Experimental results

In the laboratory, CaO shows a melting point of 2898 °C.
According to lab measurements, BiBr3 has a melting point of 218 °C.